Measured properties

Task: give the experimental result for LiNbO3 (trigonal 3m, 298 K).
Answer: elastic constant C55 60 GPa

Q: What elastic constant C55 has been measured for LiGaO2 (orthorhombic)?
A: 47 GPa.

Q: What elastic constant C55 has been measured for Mg2SiO4 (forsterite, 298 K)?
A: 84 GPa.

Q: What elastic constant C55 has been measured for Ba2NaNb5O15 (orthorhombic, constant electric field)?
A: 66 GPa.

Task: give the experimental result for Ga (α-Ga).
Answer: elastic constant C55 42 GPa

Task: give the experimental result for Mg2SiO4 (forsterite, 298 K).
Answer: elastic constant C55 82 GPa

Q: What elastic constant C55 has been measured for BaSO4 (barite, 298 K)?
A: 28 GPa.

Task: give the experimental result for RbTiOPO4 (orthorhombic).
Answer: elastic constant C55 40 GPa

Task: give the experimental result for CaSO4(H2O)2.
Answer: elastic constant C55 26 GPa

Task: give the experimental result for Mg2SiO4 (forsterite).
Answer: elastic constant C55 81 GPa

Q: What elastic constant C55 has been measured for Bi2Sr2CaCu2O8 (error above 10%, 298 K)?
A: 16 GPa.